Ga2O3 (C2/m, film, 1.2e+18 carriers per cm³, β, donor, activation energy at this electron density, for Si) by measurement -> defect level below the conduction band 16.7 meV
Si (double donor, +/2+, for thermal donor G) by measurement -> defect level below the conduction band 124 meV
SiC (P63mc, 6H, donor, approximate, for N) by measurement -> defect level below the conduction band 100 meV
GaP (donor, Ga site, optical, for Si) by measurement -> defect level below the conduction band 88.4 meV
GaAs (+/0 transition, undoped and weakly n-doped, for As vacancy) by measurement -> defect level below the conduction band 140 meV
Si (donor, Nd 7.9e15 cm-3, for As) by measurement -> defect level below the conduction band 52.54 meV
GaP (F-43m, zincblende, donor, for Sn) by measurement -> defect level below the conduction band 65 meV
GaP (donor, P site, low temperature, for O) by measurement -> defect level below the conduction band 898.7 meV
CdTe (film, donor, n-type film, for In, 1.6 K) by measurement -> defect level below the conduction band 14.8 meV
GaN (P63mc, wurtzite, donor, for Si) by measurement -> defect level below the conduction band 29 meV
Si (donor, valley-orbit split excited 1s(T2) state, for As) by measurement -> defect level below the conduction band 32.6 meV
Si (donor, for P) by measurement -> defect level below the conduction band 45.31 meV